Values from experiment

According to lab measurements, Ca2NaSi3O8(OH) (pectolite, triclinic) has a unit cell of b = 7.08 Å, c = 7.05 Å. According to lab measurements, Hg3S2(ClO4)2 (hexagonal) has a unit cell of a = 7.15 Å, c = 17 Å. In the laboratory, CsYSiS4 (orthorhombic) shows a unit cell of a = 6.33 Å, b = 6.66 Å, c = 17.58 Å. According to lab measurements, Ba4Sm6(SiO4)6(OH)2 (P63/m, apatite) has a unit cell of a = 9.73 Å, c = 7.1 Å.